{"formula": "La0.7Sr0.2K0.1MnO3 (powder, rhombohedral perovskite)", "source": "measured", "magnetic order": "ferromagnetic"}